Ti3Sb has no band gap: it is a metal.

The band gap of TiNi2Al is 0 eV, as it is metallic.